{"formula": "Mo (polycrystal, bcc, mean of 6 values)", "source": "experimental", "work function [eV]": 4.3}